K2SO4 (orthorhombic, 293 K) by measurement -> elastic constant C33 55.23 GPa
Bi (80 K) by measurement -> elastic constant C33 40.6 GPa
Zn by measurement -> elastic constant C33 66 GPa
ZnO by measurement -> elastic constant C33 213.8 GPa
CdS (P63mc, wurtzite, 300 K) by measurement -> elastic constant C33 93.8 GPa
MgSiO3 (R-3, ilmenite structure, 298 K) by measurement -> elastic constant C33 382 GPa
Ti (hexagonal, adiabatic, 298 K) by measurement -> elastic constant C33 180.7 GPa
KH2PO4 (tetragonal, 298 K) by measurement -> elastic constant C33 56.7 GPa
V2O3 (trigonal, 293 K) by measurement -> elastic constant C33 332 GPa
Mg by measurement -> elastic constant C33 64.7 GPa
Be (hexagonal, 150 K) by measurement -> elastic constant C33 341.8 GPa
ZnO (P63mc, wurtzite) by measurement -> elastic constant C33 210 GPa
U (α-U) by measurement -> elastic constant C33 267 GPa
U by measurement -> elastic constant C33 267 GPa
TeO2 (paratellurite, 298 K) by measurement -> elastic constant C33 105.8 GPa
WC by measurement -> elastic constant C33 972 GPa